K2HgSnSe4 is a semiconductor whose band gap is 2.01 eV. Li2HgSnSe4 has a band gap of 1.93 eV. Cs6Sn2Se4(PSe5)2 is a semiconductor. Its band gap is 2.09 eV. The band gap in Cu2GeSe3 amounts to 0.78 eV.